Measured properties

When Mg2Si0.2Sn0.8 (1.8e+20 carriers per cm³, n-type, Sb-doped (y = 0.015), 298 K) is measured, the electron mobility is 69.4 cm²/(V s).

Researchers measured Bi2Se3 (film, 7.4e+19 carriers per cm³, layered platelet PLD film, 298 K) and found that its electron mobility is 81.4 cm²/(V s).

Researchers measured HgS (F-43m, β, 77 K) and found that its electron mobility is 10000 cm²/(V s).

Researchers measured AgInS2 (I-42d, 4e+15 carriers per cm³, chalcopyrite, n-type, annealed under minimum S or Se pressure, 298 K) and found that its electron mobility is 150 cm²/(V s).

Researchers measured GaAs (film, 6.6e+14 carriers per cm³, n-type vapour phase epitaxial, carriers given as N_D-N_A, Hall, 78 K) and found that its electron mobility is 106000 cm²/(V s).

Researchers measured HgI2 (drift, 298 K) and found that its electron mobility is 97 cm²/(V s).

When ZnO (film, 5e+20 carriers per cm³, F-doped, 0.5 at.%, Hall) is measured, the electron mobility is 31.2 cm²/(V s).

When GaAs (film, 1.1e+14 carriers per cm³, n-type vapour phase epitaxial, carriers given as N_D-N_A, Hall, 295 K) is measured, the electron mobility is 8300 cm²/(V s).

When GaAs (low-field, very pure material, approximate, 300 K) is measured, the electron mobility is 8500 cm²/(V s).

Researchers measured InN (film, MBE-grown, 150 K) and found that its electron mobility is 5100 cm²/(V s).

When GaAs (film, 1e+15 carriers per cm³, n-type, undoped MO-VPE layer, 77 K) is measured, the electron mobility is 49000 cm²/(V s).

Researchers measured AlAs0.16Sb0.84 (film, 6.9e+18 carriers per cm³, n-type, Te-doped, MBE, Hall, 300 K) and found that its electron mobility is 9 cm²/(V s).

When Ge (Fd-3m, diamond, typical moderately doped material, 300 K) is measured, the electron mobility is 3900 cm²/(V s).

When Al0.65Ga0.35N (film, 2.5e+19 carriers per cm³, n-type, indium-silicon co-doped) is measured, the electron mobility is 22 cm²/(V s).

Researchers measured ZnO (film, 1.4e+21 carriers per cm³, Ga-doped, 1.7-6.1 at.%, Hall) and found that its electron mobility is 35.9 cm²/(V s).

When C (purest material, drift, 300 K) is measured, the electron mobility is 2000 cm²/(V s).